Experimental results

Measurements on AlSb (F-43m, zincblende) yield a zone-centre LO phonon of 10 THz. By experiment, one obtains for Si (Fd-3m, diamond) a zone-centre LO phonon of 16 THz.